formula, source, standard entropy [J/(mol K)]
CaWO4 (tetragonal), experimental, 126
GeF2 (298 K), experimental, 84
Sr2SiO4 (monoclinic), experimental, 153
K2B6O10, experimental, 251
SbBr3 (298.15 K), experimental, 210
Na3AlF6 (298 K), experimental, 240
"BaF2 (α, 298.15 K)", experimental, 96
"InSe (powder, third-law, 298.15 K)", experimental, 84
Pd (298 K), experimental, 38
"MnS (alabandite, 298 K)", experimental, 78
Cu (298 K), experimental, 33
KClO3 (298 K), experimental, 143
"Be3N2 (cubic, 298 K)", experimental, 34
MgS (298 K), experimental, 50
"Al2SiO5 (P-1, kyanite, 298 K)", experimental, 84
Ni0.4Zn0.6Fe2O4, experimental, 150
B(OH)3 (298.15 K), experimental, 90
Tl5Te2I (298 K), experimental, 476
Pb3O4 (298 K), experimental, 211
"As2O3 (clauderite, 298 K)", experimental, 113
"MgO (fine-crystalline, 298 K)", experimental, 28
"HgBr2 (orthorhombic, 298.15 K)", experimental, 167
Ca(PO3)2 (298 K), experimental, 146
Ca3Al2O6 (298 K), experimental, 205
Tl (298 K), experimental, 64
"As4O6 (octahedral, 298 K)", experimental, 214
"KMnO4 (Pnma, orthorhombic, H0_2, 298 K)", experimental, 172
Bi2S3 (298 K), experimental, 200
CeO2 (cubic), experimental, 62
"Pr (hcp, 298.15 K)", experimental, 74
K2WO4 (monoclinic), experimental, 170
"MgAl2O4 (spinel, 298 K)", experimental, 84